Experimental results

[lab-measured] Al2O3 (polycrystal, 1200 K): thermal conductivity = 6.55 W/(m K)
[lab-measured] Cu (373 to 393 K): thermal conductivity = 395 W/(m K)
[lab-measured] Al0.17Ga0.83N (film, cross-plane, 65 nm thick film, 300 K): thermal conductivity = 9.7 W/(m K)
[lab-measured] Ta (bcc, 293 K): thermal conductivity = 58.6 W/(m K)
[lab-measured] Dy (α (hcp), 298 K): thermal conductivity = 10.7 W/(m K)
[lab-measured] Nb (bcc, 293 K): thermal conductivity = 54.4 W/(m K)
[lab-measured] (ZrO2)0.97(Y2O3)0.03 (ceramic, approximate value): thermal conductivity = 3 W/(m K)
[lab-measured] B (rhombic, 298 K): thermal conductivity = 27.4 W/(m K)
[lab-measured] TiB2 (ceramic, hot isostatically pressed): thermal conductivity = 70 W/(m K)
[lab-measured] FeB (293 K): thermal conductivity = 12 W/(m K)
[lab-measured] CeO2 (ceramic, bulk density 6.20 g/cm3, 366.5 K): thermal conductivity = 10.9 W/(m K)
[lab-measured] Cd (hexagonal, 293 K): thermal conductivity = 100 W/(m K)
[lab-measured] SnS (undoped, total, along b, 873 K): thermal conductivity = 0.68 W/(m K)
[lab-measured] Cu (373 K): thermal conductivity = 394 W/(m K)
[lab-measured] ZrO2 (ceramic, monoclinic, 373 K): thermal conductivity = 6.2 W/(m K)
[lab-measured] Al (373 K): thermal conductivity = 221 W/(m K)